Values from experiment

When Ag is measured, the heat capacity is 25.73 J/(mol K). When GeS (298 K) is measured, the heat capacity is 47.4 J/(mol K). When As (R-3m, α-As, 298 K) is measured, the heat capacity is 24.65 J/(mol K). Researchers measured ZnCl2 (from polynomial fit against temperature, 298 K) and found that its heat capacity is 71.339 J/(mol K).